{"formula": "PbSO4 (I)", "source": "experimental", "heat of fusion [kcal/mol]": 9.6}
{"formula": "Na2SiO3", "source": "experimental", "heat of fusion [kcal/mol]": 12}
{"formula": "K2O2", "source": "experimental", "heat of fusion [kcal/mol]": 6.1}
{"formula": "SO3 (asbestos-like, stable)", "source": "experimental", "heat of fusion [kcal/mol]": 6.2}
{"formula": "CaCl2", "source": "experimental", "heat of fusion [kcal/mol]": 6.8}
{"formula": "Zn", "source": "experimental", "heat of fusion [kcal/mol]": 1.6}
{"formula": "HI", "source": "experimental", "heat of fusion [kcal/mol]": 0.69}
{"formula": "B2O3 (crystalline, not glass)", "source": "experimental", "heat of fusion [kcal/mol]": 5.3}
{"formula": "Ag (fcc)", "source": "experimental", "heat of fusion [kcal/mol]": 2.8}
{"formula": "CaMgSi2O6 (diopside)", "source": "experimental", "heat of fusion [kcal/mol]": 31}
{"formula": "K (approximate)", "source": "experimental", "heat of fusion [kcal/mol]": 0.55}
{"formula": "Pd (Fm-3m, fcc)", "source": "experimental", "heat of fusion [kcal/mol]": 4}
{"formula": "FeSi2.33", "source": "experimental", "heat of fusion [kcal/mol]": 25}
{"formula": "Ho (hexagonal close-packed)", "source": "experimental", "heat of fusion [kcal/mol]": 2.9}
{"formula": "SbBr3", "source": "experimental", "heat of fusion [kcal/mol]": 3.5}
{"formula": "Ni(NO3)2(H2O)6", "source": "experimental", "heat of fusion [kcal/mol]": 10}
{"formula": "SiO2 (α, high-temperature form, labelled α)", "source": "experimental", "heat of fusion [kcal/mol]": 2}
{"formula": "V2O5", "source": "experimental", "heat of fusion [kcal/mol]": 16}
{"formula": "SnI2", "source": "experimental", "heat of fusion [kcal/mol]": 4.5}
{"formula": "Cs (bcc)", "source": "experimental", "heat of fusion [kcal/mol]": 0.5}
{"formula": "H2S", "source": "experimental", "heat of fusion [kcal/mol]": 0.57}
{"formula": "Ca (β)", "source": "experimental", "heat of fusion [kcal/mol]": 2}
{"formula": "P (white)", "source": "experimental", "heat of fusion [kcal/mol]": 0.16}
{"formula": "Al (932 K)", "source": "experimental", "heat of fusion [kcal/mol]": 2.5}
{"formula": "Sn (body-centred tetragonal)", "source": "experimental", "heat of fusion [kcal/mol]": 1.7}
{"formula": "H2S", "source": "experimental", "heat of fusion [kcal/mol]": 0.59}
{"formula": "H2SO4(H2O)", "source": "experimental", "heat of fusion [kcal/mol]": 4.6}
{"formula": "Ne (solid)", "source": "experimental", "heat of fusion [kcal/mol]": 0.078}